Measured properties

Q: What refractive index has been measured for Ca2Mn(AsO4)2(H2O)2 (P21/c, at 589 nm, brandtite, least principal value)?
A: 1.7.

Task: give the experimental result for Al2Si2O5(OH)4 (at 589 nm, kaolinite, single value).
Answer: refractive index 1.6

Task: give the experimental result for AgGaS2 (at 633 nm, along c).
Answer: refractive index 2.5

Q: What refractive index has been measured for Gd2O3 (C2/m, monoclinic)?
A: 2.1.

Task: give the experimental result for SiO2 (at 768 nm, α-quartz, along c, 298 K).
Answer: refractive index 1.5

Task: give the experimental result for AgI (at 589 nm, iodyrite, hexagonal, least principal value).
Answer: refractive index 2.2

Task: give the experimental result for Ca5(PO4)3F (at 589 nm, apatite, mean of ordinary and extraordinary indices).
Answer: refractive index 1.6

Task: give the experimental result for ZnSe (infrared).
Answer: refractive index 2.4

Task: give the experimental result for Mg3(PO4)2(H2O)8 (P21/c, at 589 nm, bobierrite, least principal value).
Answer: refractive index 1.5

Task: give the experimental result for Ge (infrared ATR crystal).
Answer: refractive index 4

Q: What refractive index has been measured for CaCO3 (powder, pigment, single average value)?
A: 1.6.

Task: give the experimental result for Mn4As(SiO4)3OH (at 589 nm, greatest principal value).
Answer: refractive index 1.8

Q: What refractive index has been measured for Zn3(BO3)2 (at 589 nm, least principal value)?
A: 1.7.

Q: What refractive index has been measured for Al2O3 (polycrystal, heat-treated)?
A: 1.7.

Q: What refractive index has been measured for Ge (at the band-gap energy)?
A: 4.

Q: What refractive index has been measured for Si (at 10000 nm, approximate; source says most values are at 10 um)?
A: 3.4.